Experimental results

Researchers measured Ba0.2La0.8CoO3 (relative to Fe metal; high-energy line, high-spin trivalent site, for Fe, 295 K) and found that its isomer shift is 0.47 mm/s.
Researchers measured Fe3O4 (powder, B site, relative to alpha-Fe, in used catalyst, for Fe, 295 K) and found that its isomer shift is 0.72 mm/s.
When YSr2Cu2.7Fe0.3O7 (relative to alpha-Fe; doublet III, octahedral Fe on Cu(1) site; oxygen content nominal, for Fe, 298 K) is measured, the isomer shift is 0.13 mm/s.
When (Ca0.98Na0.03)(Mg0.68Al0.16Fe0.10Ti0.04)(Si1.77Al0.23)O6 (C2/c, powder, diopside, Fe2+, against alpha-Fe, for Fe, 295 K) is measured, the isomer shift is 1.16 mm/s.
Researchers measured TeVO4 (beta, against Cu(I) source at 80 K, for Te, 80 K) and found that its isomer shift is 0.57 mm/s.
When K3IrCl6 (193Ir 73 keV line, against 193Os/Os source, for Ir, 4.2 K) is measured, the isomer shift is -2.697 mm/s.
Researchers measured Fe7C3 (film, relative to α-Fe; site with 229 kOe, for Fe, 298 K) and found that its isomer shift is 0.28 mm/s.
When Fe0.918C0.082 (martensite, against α-Fe; Fe next-nearest neighbour to octahedral C, for Fe, 80 K) is measured, the isomer shift is 0.04 mm/s.
Researchers measured Fe0.5Mn0.415Al0.075C0.01 (polycrystal, fcc austenite, relative to alpha-Fe, mean of hyperfine field distribution, for Fe, 298 K) and found that its isomer shift is -0.14 mm/s.
When LiFePO4 (triphylite, against alpha-iron, natural mineral, high-spin Fe(II), for Fe) is measured, the isomer shift is 1.218 mm/s.
Researchers measured Mo (relative to Ta metal; 181Ta from W in Mo host, for Ta) and found that its isomer shift is -22.56 mm/s.
Researchers measured Pd2MnSb (polycrystal, against BaSnO3; dilute Sn probe, at most 2% substituted for Sb; air-cooled melt, for Sn, 298 K) and found that its isomer shift is 1.45 mm/s.